Measured properties

Q: What piezoelectric coefficient e36 has been measured for KH2PO4 (133 K)?
A: 1.577 C/m².

Q: What piezoelectric coefficient e36 has been measured for KH2AsO4 (298 K)?
A: 0.14 C/m².